PbIn0.315Nb0.315Ti0.37O3 (perovskite, morphotropic phase boundary composition) was studied experimentally, and its ferroelectric Curie temperature equals 593 K.

Pb(Fe0.5Nb0.5)O3 (diffuse transition) was studied experimentally, and its ferroelectric Curie temperature equals 387 K.

As measured, K0.95Li0.05Ta0.40Nb0.60O3 (heating run, unpoled) is found to have a ferroelectric Curie temperature of 442 K.

As measured, GeTe (approximate, cubic to rhombohedral on cooling) is found to have a ferroelectric Curie temperature of 670 K.

Pb0.9944Ge0.0056Te (2.6e+17 carriers per cm³, n-type, from soft-mode frequency, cubic to rhombohedral) was studied experimentally, and its ferroelectric Curie temperature equals 29 K.

As measured, Bi0.714Ba0.3Fe0.7Ti0.3O3 (ceramic, nominal composition, 2% excess Bi) is found to have a ferroelectric Curie temperature of 801 K.

Cu3B7O13Cl (boracite, cubic -43m to orthorhombic mm2 transition) was studied experimentally, and its ferroelectric Curie temperature equals 365 K.

TbMnO3 (ferroelectric only in magnetically ordered state) was studied experimentally, and its ferroelectric Curie temperature equals 28 K.

Ge0.3Sn0.7Te (cubic to rhombohedral on cooling) was studied experimentally, and its ferroelectric Curie temperature equals 270 K.

LiNbO3 (4.6 mol% MgO-doped, stoichiometric) was studied experimentally, and its ferroelectric Curie temperature equals 1480 K.

Ba2NaNb0.75Ta4.25O15 (tungsten bronze) was studied experimentally, and its ferroelectric Curie temperature equals 154 K.

As measured, Ni3B7O13I (boracite, improper, on cooling to orthorhombic polar phase) is found to have a ferroelectric Curie temperature of 64 K.

GeTe (α, rhombohedral, Te-rich) was studied experimentally, and its ferroelectric Curie temperature equals 660 K.

CuO (magnetically induced ferroelectricity, upper temperature limit) was studied experimentally, and its ferroelectric Curie temperature equals 230 K.

As measured, PbTiO3 (perovskite) is found to have a ferroelectric Curie temperature of 763 K.

As measured, K3Ta2NbO9 is found to have a ferroelectric Curie temperature of 271 K.

Te(OH)6(NH4H2PO4)2(NH4)2HPO4 was studied experimentally, and its ferroelectric Curie temperature equals 317.3 K.

TbMnO3 (Pnma, orthorhombic, approximate, polarisation along c) was studied experimentally, and its ferroelectric Curie temperature equals 30 K.

Ba2Sm4Fe3Nb7O30 (potassium tungsten bronze type) was studied experimentally, and its ferroelectric Curie temperature equals 403 K.

As measured, BaTiO3 is found to have a ferroelectric Curie temperature of 395 K.

BaTiO3 (tetragonal perovskite, tetragonal to cubic transition) was studied experimentally, and its ferroelectric Curie temperature equals 393 K.

As measured, KH2PO4 (I-42d, tetragonal) is found to have a ferroelectric Curie temperature of 123 K.

As measured, SnTe is found to have a ferroelectric Curie temperature of 98 K.

As measured, RbH3(SeO3)2 (approximate; transition from incommensurate to monoclinic ferroelectric phase) is found to have a ferroelectric Curie temperature of 153 K.

BiMnO3 (ferroelectricity disputed) was studied experimentally, and its ferroelectric Curie temperature equals 760 K.

KNbO3 (perovskite, cubic-tetragonal transition) was studied experimentally, and its ferroelectric Curie temperature equals 683 K.

Ba0.6Sr0.4TiO3 (ceramic) was studied experimentally, and its ferroelectric Curie temperature equals 296.7 K.

As measured, TbMn2O5 (Pbam, improper, magnetically induced) is found to have a ferroelectric Curie temperature of 38 K.

PbSc0.5Nb0.5O3 (B-site ordered (Sc/Nb)) was studied experimentally, and its ferroelectric Curie temperature equals 350 K.

As measured, PbSc0.5Ta0.5O3 (perovskite, first-order lock-in transition from incommensurate phase) is found to have a ferroelectric Curie temperature of 299 K.

As measured, LiNbO3 is found to have a ferroelectric Curie temperature of 1402 K.

As measured, Ba0.97Mn0.03TiO3 (ceramic, tetragonal perovskite) is found to have a ferroelectric Curie temperature of 383 K.